compound, source, magnetic order
Al65.5Pd15Mn15B4.5 (icosahedral quasicrystal), lab-measured, ferromagnetic
GdH2.3 (dihydride phase), lab-measured, antiferromagnetic
FeOOH (lepidocrocite (γ)), lab-measured, antiferromagnetic
"BiFeO3 (incommensurate spin cycloid, bulk)", lab-measured, antiferromagnetic
MnS (distorted NaCl type), lab-measured, antiferromagnetic
NiFe3N (cubic metallic perovskite), lab-measured, ferromagnetic
"Mn (I-43m, α (A12), non-collinear)", lab-measured, antiferromagnetic
CaFeSi2O6 (hedenbergite), lab-measured, antiferromagnetic
"CePd2Si2 (I4/mmm, polycrystal, ThCr2Si2 type)", lab-measured, antiferromagnetic
CoO (rock salt), lab-measured, antiferromagnetic
"V2O3 (monoclinic, low-temperature form)", lab-measured, antiferromagnetic
"Fe2Cr0.95Mn0.05Al (Pm-3m, polycrystal, B2, arc-melted, chemically disordered)", lab-measured, ferromagnetic